Q: What Néel temperature has been measured for La0.6Y0.4TiO3 (Pnma)?
A: 112 K.

Task: give the experimental result for Fe3Si4O10(OH)2 (minnesotaite, 2:1 layer silicate).
Answer: Néel temperature 28 K

Task: give the experimental result for UPt3 (small-moment antiferromagnetism).
Answer: Néel temperature 5 K

Q: What Néel temperature has been measured for CdFe2O4 (spinel)?
A: 13 K.

Q: What Néel temperature has been measured for NaV2O4 (Pnma, calcium ferrite type)?
A: 140 K.

Q: What Néel temperature has been measured for La2CuO4 (orthorhombic, approximate, stoichiometric oxygen)?
A: 320 K.

Task: give the experimental result for Dy2S3 (Pnma, α, upper of two successive antiferromagnetic transitions).
Answer: Néel temperature 11.4 K

Q: What Néel temperature has been measured for Mn (I-43m, α-Mn)?
A: 95 K.

Task: give the experimental result for Tm (c-axis modulated structure).
Answer: Néel temperature 56 K

Task: give the experimental result for Cu0.34Ni0.66O (approximate).
Answer: Néel temperature 473 K

Task: give the experimental result for MnO (f.c.c., weighted mean of several measurement methods).
Answer: Néel temperature 122 K

Task: give the experimental result for CoF3 (R-3c, VF3 type).
Answer: Néel temperature 460 K